Reported measurements

UCl3F (incongruent) | experimental | melting point 444 °C
NaClO3 (melt decomposes) | experimental | melting point 248 °C
Cs2ZnF4 (α) | experimental | melting point 633 °C
Li2In2GeS6 (monoclinic, congruent) | experimental | melting point 780 °C